Reported measurements

- Ca (ideal, residual resistivity subtracted, 80 K): resistivity (measured) 0.57 μΩ cm
- Ni0.966Al0.034 (annealed, 298 K): resistivity (measured) 17.7 μΩ cm
- La2Mo2O7 (conductivity, along a, 300 K): resistivity (measured) 62500 μΩ cm
- NaCo2O4 (anisotropic layered crystal, 298 K): resistivity (measured) 200 μΩ cm